Nd0.5Sr0.5MnO3 (Pnma, CE-type, charge-ordered) | measured | magnetic order antiferromagnetic
Ca3Ru2O7 (orthorhombic) | measured | magnetic order antiferromagnetic
Ni2MnGa | measured | magnetic order ferromagnetic
Fe4N (perovskite) | measured | magnetic order ferromagnetic
BaYCuFeO5 (double perovskite, oxygen content 5+delta) | measured | magnetic order antiferromagnetic
HoRh1.2Sn3.9 | measured | magnetic order ferromagnetic
TbPd2Ge2 | measured | magnetic order antiferromagnetic
CuK2Cl4(H2O)2 | measured | magnetic order ferromagnetic
MnFe2O4 (cubic ferrite) | measured | magnetic order ferrimagnetic
HoRh2 (Fd-3m, C15) | measured | magnetic order ferromagnetic
NpPt3 (P63/mmc, TiNi3 type) | measured | magnetic order antiferromagnetic
CePd2Si2 (tetragonal) | measured | magnetic order antiferromagnetic
Li0.05Mn0.95Se (NaCl type, second kind, as in MnO) | measured | magnetic order antiferromagnetic
MnS (cubic β (zinc blende), third-kind collinear or spiral ordering) | measured | magnetic order antiferromagnetic
Zn0.80Fe0.20O (P63mc, film, wurtzite, observed at room temperature, sputtered on Al2O3 (0001), 298 K) | measured | magnetic order ferromagnetic
Fe5Ge3 (NiAs type) | measured | magnetic order ferromagnetic